Reported measurements

Task: give the experimental result for HgSe (α, zincblende, congruent).
Answer: melting point 799 °C

Q: What melting point has been measured for Rb4Sn5P4Se20 (congruent)?
A: 517 °C.

Task: give the experimental result for Cu (technical-grade copper).
Answer: melting point 1083 °C

Task: give the experimental result for Na2HfCl6.
Answer: melting point 660 °C